Values from experiment

P4S3 (Pnma, orthorhombic, mean, for P-P) | measured | bond length 2.235 Å
Al2O3 (R-3c, corundum, shorter of two Al-O distances, for Al-O) | measured | bond length 1.84 Å
PuOF (Fm-3m, fluorite, for Pu-(O,F)) | measured | bond length 2.47 Å
La1.7Bi0.3MnCoO6 (Mn and Co share the site, Mn(Co)-O distance, for Mn-O) | measured | bond length 1.986 Å